{"formula": "Er (conical, below 20 K)", "source": "experimental", "magnetic order": "ferromagnetic"}
{"formula": "MnTe2 (Pa-3, cubic)", "source": "experimental", "magnetic order": "antiferromagnetic"}
{"formula": "Ba3Zn2Fe24O41 (Z-type hexaferrite)", "source": "experimental", "magnetic order": "ferrimagnetic"}
{"formula": "Fe0.53Rh0.47", "source": "experimental", "magnetic order": "ferromagnetic"}